compound, source, static permittivity
"Pb0.7Ca0.3TiO3 (film, epitaxial (001) sputtered film on Pt/MgO, along c)", experimental, 290